Experimental results

CoO (cubic, 298 K) | measured | density 6.4 g/cm³
Al2SiO4F2 (topaz, sherry-coloured, Thomas Range) | measured | density 3.6 g/cm³
ZnCO3 (R-3c, calcite type) | measured | density 4.4 g/cm³
C (graphite, pore-free) | measured | density 2.3 g/cm³
Yb2O3 (cubic) | measured | density 9.2 g/cm³
Rh3Pb2S2 (rhombohedral, calculated from X-ray cell) | measured | density 10 g/cm³
MnO (296 K) | measured | density 5.4 g/cm³
Lu3Al5O12 (garnet) | measured | density 6.7 g/cm³
Ba3SnBi6Se13 (monoclinic, calculated from X-ray cell) | measured | density 6.8 g/cm³
Na2HPO4(H2O)7 (monoclinic) | measured | density 1.7 g/cm³
MgO (Fm-3m, periclase) | measured | density 3.6 g/cm³
Y3Fe27.4V1.6 (C2/m, powder) | measured | density 7.3 g/cm³
Pb9Sb8S21 (semseyite, mineral, specific gravity) | measured | density 5.8 g/cm³
CO2 (dry ice) | measured | density 1.6 g/cm³
FeS2 (marcasite, average for natural mineral samples) | measured | density 4.8 g/cm³
Ca(NO2)2(H2O) | measured | density 2.3 g/cm³
B2MgNi2.5 (P6222) | measured | density 5.3 g/cm³
HfSi2 (theoretical (fully dense)) | measured | density 8 g/cm³
Na2S2O3(H2O)5 (monoclinic, 290 K) | measured | density 1.7 g/cm³
U(MoO4)2 (sedovite) | measured | density 4.2 g/cm³
Ba2Cu2Fe12O22 (Y-type hexaferrite) | measured | density 5.5 g/cm³
KCl (448 K) | measured | density 2 g/cm³
NbI4 | measured | density 5.6 g/cm³
La2S3 (given as specific gravity) | measured | density 4.9 g/cm³
La | measured | density 6.2 g/cm³
Ca2AsO4Cl (Pbcm, spodiosite, directly measured density) | measured | density 3.4 g/cm³
As2O3 (Fd-3m, arsenolite, X-ray density, 298 K) | measured | density 3.9 g/cm³
PrSF (P4/nmm, tetragonal PbFCl type) | measured | density 5.9 g/cm³
PbBi4S7 (cannizzarite (bonchevite)) | measured | density 6.6 g/cm³
PbO (litharge (red)) | measured | density 9.3 g/cm³
Li3Rb2BP4O14 (orthorhombic, X-ray density) | measured | density 3.1 g/cm³
Ca4Al2Fe2O10 (brownmillerite) | measured | density 3.7 g/cm³